composition	Curie temperature (experimental) [K]
Ni55Mn25Ga20 (martensite)	325
CoMnSb (CaF2 type)	490
La0.85Sr0.15MnO3	240
La0.5Ca0.5MnO3 (antiferromagnetic and charge-ordered below 135 K)	225
CeFe2H4 (nominal hydrogen content)	358
NiCr2O4	60
Pr0.5Sr0.5MnO3 (made by ball milling, 16 h milled)	235
ErNi0.90Al1.10	16
Mn45Ti3Ni42Sn10 (Fm-3m, polycrystal, L2_1 austenite, austenitic phase, in 1 kOe field)	240
PrNiGe2 (Cmcm, CeNiSi2 type)	15
Fe3O4 (ferromagnetic Curie point, lower end of the magnetic transition region)	847
UCoGe (approximate)	2.5
La0.7Ca0.24Sr0.06MnO3	275
Ni0.54Fe0.36Mn0.1	640
Li0.1Mn0.9Se (Fm-3m, NaCl type, antiferromagnetic at lower temperature)	110
Mn3.5Fe1.5Ge3	332
U2N3 (P-3m1, β, La2O3 type)	186
Sr2CrReO6 (B-site ordered perovskite)	635
SrRuO3 (perovskite)	150
PrFe2	543
Ni52.5Mn24.5Ga23 (martensite)	350
Cr7Te8 (disordered)	343
Ni3Ga (fcc, ordered, doped with 0.05 at.% Fe, approximate)	13
Pd0.911Gd0.089 (approximate)	5
C10MoCl5 (first-stage graphite intercalation compound)	15
MnFe2O4	593
GdRh	24
La0.67Ba0.33Mn0.85Sn0.15O3	288
Nd0.7Sr0.3MnO3 (film, oxygen-18 exchanged sample)	186
GdNi2	75
RuSr2GdCu2O8 (1212 triple perovskite)	135
Mn3O4 (film)	46